Laboratory data

formula, source, elastic constant C44 [GPa]
"Fe (Im-3m, α, isothermal, 293 K)", measured, 111.7
"Sn (white tin, tetragonal, 288 K)", measured, 21.93
"Cu (Fm-3m, A1, adiabatic, 298 K)", measured, 75.1
Nb, measured, 29.4
KH2PO4 (tetragonal), measured, 12.6
GaSb, measured, 43
"MgO (Fm-3m, rocksalt, extrapolated to athermal (static) limit)", measured, 160
Ag0.9683Sn0.0317, measured, 45.81
"Ge (adiabatic, 298 K)", measured, 68
"Zn (hexagonal, 670 K)", measured, 26.67
"KCl (Fm-3m, NaCl type, 298 K)", measured, 6.31
"Pb5(GeO4)(VO4)2 (hexagonal, 293 K)", measured, 17
GaSe, measured, 10.2
CdTe (300 K), measured, 20.2
LiF (cubic), measured, 63.6
ZnO (hexagonal), measured, 42